| composition | unit cell, experimental |
|---|---|
| CeSb (Fm-3m, NaCl type (B1)) | a = 6.4 Å |
| CaTe (Fm-3m, rocksalt) | a = 6.345 Å |
| BaTiO3 (tetragonal) | a = 3.99 Å, c = 4.03 Å |
| Cu2ZnGeTe4 (reported as stannite, Cu/Zn disorder likely) | c = 11.848 Å |
| Cu3Pd (Pm-3m, α', ordered Cu3Au type) | a = 3.662 Å |
| Cu3PS4 | b = 6.319 Å |
| Bi2Sr2Ca2Cu3O10 (orthorhombic, unspecified oxygen excess) | a = 5.41 Å, b = 5.39 Å |
| Rb4Pb4(NH3)2 | a = 13.17 Å, b = 9.49 Å, c = 13.41 Å |
| Ga2O3 (Fd-3m, γ) | a = 8.238 Å |
| Ti (P6/mmm, ω, metastable, recovered from high pressure, 298 K) | a = 4.625 Å, c = 2.813 Å |
| KAlSi3O8 (triclinic K-feldspar, diagenetic, natural) | a = 8.58 Å |
| EuSc2O4 (CaFe2O4 type, Pnam setting) | a = 9.71 Å, b = 11.34 Å, c = 3.2 Å |
| FeSbS (gudmundite, B21/d setting, 298 K) | a = 10 Å, b = 5.93 Å, c = 6.73 Å |
| Na3AlAs2 (orthorhombic) | a = 13.604 Å, b = 6.895 Å, c = 6.227 Å |
| Ce0.8Gd0.2O1.9 (Fm-3m, ceramic, fluorite) | a = 5.429 Å |
| (NH4)Fe3(SO4)2(OH)6 (ammoniojarosite, synthetic) | c = 17.489 Å |
| Mo3B2 (P4/mbm, U3Si2 type) | a = 6 Å, c = 3.15 Å |
| SrAl2SiO3N2 (orthorhombic) | a = 4.92 Å, b = 7.897 Å, c = 11.349 Å |
| LaAl2 (Fd-3m, Cu2Mg type) | a = 8.153 Å |
| Zn5(P3O10)2(H2O)17 | a = 10.766 Å, b = 10.316 Å, c = 8.525 Å |
| CsCuTiF6 (Fd-3m, RbNiCrF6 type) | a = 10.39 Å |
| BaZn (Pm-3m, CsCl type) | a = 4.09 Å |
| HfO2 (P42/nmc, tetragonal, at high temperature, fluorite-type (pseudocubic) cell) | a = 5.15 Å |
| Na2Ga2GeS6 (orthorhombic) | a = 12.432 Å |
| Yb3S4 (orthorhombic) | a = 12.81 Å, b = 12.97 Å, c = 3.84 Å |
| YBa2Cu4O8 | a = 3.842 Å, b = 3.871 Å, c = 27.24 Å |
| Cd | a = 2.979 Å, c = 5.618 Å |
| LiMgBO3 (monoclinic) | b = 8.885 Å |
| FeCr2Se4 (monoclinic) | a = 6.27 Å, b = 3.62 Å, c = 11.85 Å |
| PbF2 (Fm-3m, β, fluorite type (C1), 520 K) | a = 5.947 Å |
| Ba3Sn2S7 (monoclinic) | a = 11.073 Å, b = 6.771 Å, c = 18.703 Å |
| Mo2C (hexagonal L'3) | a = 3.002 Å, c = 4.724 Å |